Measured properties

Measurements on CsPd2F5 (Imma, orthorhombic, square-planar Pd site, for Pd-F) yield a bond length of 1.951 Å.
By experiment, one obtains for FeSiO3 (orthoferrosilite (orthopyroxene), mean of 6 bonds, M1 site, for Fe-O) a bond length of 2.135 Å.
Measurements on MoN (hexagonal, metal-metal distance within Mo triangular cluster, for Mo-Mo) yield a bond length of 2.67 Å.
By experiment, one obtains for MgSiO3 (enstatite, mean over M(2) octahedron, for Mg-O) a bond length of 2.158 Å.
Measurements on SrNdCrO4 (I4/mmm, K2NiF4 type, short bonds of elongated octahedron, for Cr-O) yield a bond length of 1.92 Å.
Measurements on S2NSbF6 (corrected for thermal motion, riding model, for S-N) yield a bond length of 1.49 Å.
By experiment, one obtains for Cu(N3)2 (second azide ion, other bond, for N-N) a bond length of 1.098 Å.
By experiment, one obtains for K3Cr(CN)3(O2)2 (P2/c, monoclinic, shorter of two Cr-O distances, for Cr-O) a bond length of 1.88 Å.
Measurements on RbI (Fm-3m, rocksalt, for Rb-I) yield a bond length of 3.655 Å.
Measurements on InP (zincblende, for In-P, 298 K) yield a bond length of 2.54 Å.
Measurements on PbZnSiO4 (mean Si-O distance in the silicate tetrahedra, for Si-O) yield a bond length of 1.63 Å.
Measurements on Er5(BO3)2F9 (C2/c, shortest Er-F distance, for Er-F, 293 K) yield a bond length of 2.209 Å.
By experiment, one obtains for H2O (amorphous, amorphous ice II, for O-O) a bond length of 2.8 Å.
Measurements on BiOF (P4/nmm, PbFCl type, four halogens in same layer, for Bi-F) yield a bond length of 2.75 Å.
By experiment, one obtains for Na2Si2O5 (β, mean over SiO4 tetrahedra, for Si-O) a bond length of 1.624 Å.
Measurements on CaSiN2 (Pbca, orthorhombic Pbca, shortest Ca-N distance, Ca(1)-N(1), for Ca-N) yield a bond length of 2.406 Å.